- Bi12SiO20 (cubic): piezoelectric coefficient d14 (experimental) 40 pC/N